Laboratory data

| formula | activation energy of diffusion [eV], lab-measured |
|---|---|
| V (for C, 1118 to 1403 K) | 1.1838 |
| Ge (component via neutral vacancies, from fitted implanted profiles, for As, 723 to 823 K) | 3.4 |
| Si (for P, 1323 to 1623 K) | 3.69 |
| Al (self-diffusion, accepted value, for Al) | 1.3 |
| Si (intrinsic (low dopant concentration), for As) | 4.08 |
| Ni (for Pt, 1354 to 1481 K) | 2.97 |
| Sn (tetragonal, for Ni, along c) | 0.19 |
| V (for H) | 0.045 |
| Al (film, lattice self-diffusion, for Al) | 1.4 |
| Fe (Im-3m, bcc, for C) | 0.87 |
| Pd (fcc, small H concentration, for H) | 0.23 |
| HClO4(H2O)5.5 (clathrate structure I, proton diffusion, approximate value, for H) | 0.3 |
| Fe (fcc, for Fe) | 2.8937 |
| GaSb (F-43m, zincblende, for Sb) | 3.45 |
| Si (for Ti) | 1.79 |
| SiO2 (amorphous, vitreous silica, diffusing as H2 molecules, for H) | 0.4513 |
| Si (interstitial mechanism, for Na) | 0.76 |
| InAs (for P, 923 to 1173 K) | 2.7 |
| InAs (for Cu) | 0.52 |
| KBr (powder, for Tl, 414 to 480 K) | 1.0191 |
| Al0.48In0.52As (film, lattice matched to InP, delta-doped, during MBE growth, concentration-dependent diffusion, for Be, 673 to 803 K) | 0.6 |
| Si (intrinsic diffusivity, used in concentration-dependent diffusion relations, for B) | 3.59 |
| Nb (Im-3m, bcc, dilute limit, for D) | 0.127 |
| Ge (approximate, for Be) | 2.5 |
| NbH0.78 (β, from mean time-of-stay, for H) | 0.22 |
| NaCl (pure crystal, mean slope of slightly curved Arrhenius plot, for Sr, 793 to 1073 K) | 1.31 |
| Ge (component via doubly negative Ge vacancies, ion-implanted As, for As, 723 to 823 K) | 2.9 |
| Ge (self-diffusion, for Ge, 702 to 1177 K) | 3.13 |
| Tl (P63/mmc, hcp, for Ag, along a) | 0.513 |
| Ti0.46Al0.54 (γ, for Al) | 3.04 |
| Zr0.84Ca0.16O1.84 (polycrystal, in H2, for Zr, 1973 to 2423 K) | 4.01 |
| NaCl (for Na, 873 to 999 K) | 1.975 |